Laboratory data

composition	band gap (lab-measured) [eV]
RbI (Fm-3m, rocksalt, direct, Γ15(3/2)-Γ1 interband threshold, optical absorption, 80 K)	6.0
InAs (F-43m, zincblende, 298 K)	0.36